Measured properties

## LaSr2Fe3O9 (approximate, with charge ordering)
Experimental results
Néel temperature: 200 K

## HoFe2O4
Experimental results
Néel temperature: 200 K

## Sm0.5Ca0.5MnO3 (approximate; charge/orbital ordering at 270 K)
Experimental results
Néel temperature: 170 K

## FeO (Fm-3m, rock-salt, wuestite Fe_xO, nominally FeO)
Experimental results
Néel temperature: 198 K

## EuFe2As2 (Fe sublattice, spin density wave)
Experimental results
Néel temperature: 200 K

## YBa2Cu3O6.1 (plane Cu2 ordering)
Experimental results
Néel temperature: 411 K

## MnS1.07
Experimental results
Néel temperature: 156 K

## Rb2Mn0.5Ni0.5F4 (K2NiF4 type, mean of slightly smeared transition)
Experimental results
Néel temperature: 68.72 K